[experimental] TlNi2Se2: superconducting temperature = 3.7 K
[experimental] (Pb0.5Cu0.5)(Gd0.75Ce0.25)2(Sr0.875Gd0.125)2Cu2O9 (ceramic, 1222, oxygen content approximate, nearly single-phase): superconducting temperature = 28 K
[experimental] Tl2Ba2Ca2Cu3O10 (nominal ideal oxygen content): superconducting temperature = 125 K
[experimental] CeNi0.8Bi2: superconducting temperature = 4 K